Laboratory data

Bi4O4S3 (polycrystal, zero resistance) | measured | superconducting temperature 4.6 K
As2Pd5 (complex) | measured | superconducting temperature 0.46 K
Th0.9989U0.0011 | measured | superconducting temperature 0.55 K
Bi0.1PtSb0.9 | measured | superconducting temperature 1.5 K
La1.8Sr0.2CuO4 | measured | superconducting temperature 36 K
SrPd2Bi2 (CaBe2Ge2 type) | measured | superconducting temperature 2.2 K
Ti0.91V0.09 (α', quenched) | measured | superconducting temperature 4 K
NbN (cubic) | measured | superconducting temperature 17 K